Values from experiment

Measurements on MgF2 (tetragonal, at 10 kHz, along c, 298 K) yield a static permittivity of 4.87. Measurements on Pb0.92La0.08(Zr0.65Ti0.35)0.98O3 (film, MOD film on sapphire, 0.3 um grain size) yield a static permittivity of 1800. By experiment, one obtains for BaTiO3 (4mm, unclamped, along c) a static permittivity of 129. By experiment, one obtains for Li1.0Nb0.6Ti0.5O3 (ceramic, microwave frequency) a static permittivity of 56.5.